Researchers measured Mg(CN)2 (tetrahedral metal coordination) and found that its bond length is 2.108 Å.
When MgO (NaCl type, for Mg-O) is measured, the bond length is 2.1 Å.
When AlSb (for Al-Sb) is measured, the bond length is 2.657 Å.
Researchers measured Tl2O3 (Ia-3, C-type rare-earth sesquioxide, average over irregular six-fold coordination, for Tl-O) and found that its bond length is 2.26 Å.
Researchers measured CrUC2 (CrUC2 type (oP16), for U-C) and found that its bond length is 2.46 Å.
Researchers measured Ba2Al2(OH)10 (P-1, shortest of six Al-O distances, for Al-O) and found that its bond length is 1.84 Å.
When SeNb2F14 (P21/c, shortest of several Se-F distances, for Se-F) is measured, the bond length is 1.64 Å.
When SiO2 (α-quartz, longer of two Si-O bonds, for Si-O) is measured, the bond length is 1.616 Å.
Researchers measured TcOF4 (high-temperature form, cyclic trimers, for Tc-O) and found that its bond length is 1.66 Å.
Researchers measured H3PO3 (Pna21, covalent O-H bond, for O-H) and found that its bond length is 1.01 Å.
Researchers measured MgCr2O4 (spinel, for Cr-Cr) and found that its bond length is 2.95 Å.
Researchers measured Fe2B (I4/mcm, CuAl2 type, for Fe-B) and found that its bond length is 2.181 Å.
When In5Bi3 (for In-Bi) is measured, the bond length is 3.17 Å.
When HoAl3 (R-3m, powder, HoAl3 type, for Al-Al) is measured, the bond length is 2.81 Å.
Researchers measured LiHF2 (F...F distance across hydrogen bond in HF2 ion, for F-F) and found that its bond length is 2.27 Å.
When CoV2O4 (spinel, nearest cation-cation distance, for V-V) is measured, the bond length is 2.972 Å.
Researchers measured Ce2Ni7 (hP36, for Ce-Ni) and found that its bond length is 2.83 Å.
Researchers measured CrF2 (shortest Cr-X in Jahn-Teller elongated octahedron, for Cr-F) and found that its bond length is 1.98 Å.
Researchers measured Se (trigonal, within helical chain, for Se-Se) and found that its bond length is 2.37 Å.
Researchers measured BeO (for Be-O) and found that its bond length is 1.649 Å.
Researchers measured CuF2(H2O)2 (water, for O-H, 298 K) and found that its bond length is 0.98 Å.
Researchers measured TiCl3 (α, for Ti-Cl) and found that its bond length is 2.5 Å.
When Se(SeCN)2 (orthorhombic, for Se-C) is measured, the bond length is 1.83 Å.
Researchers measured Pb3Fe2WO9 (ceramic, local rhombohedral model, 2 of 6 W-O bonds, for W-O, 120 K) and found that its bond length is 1.88 Å.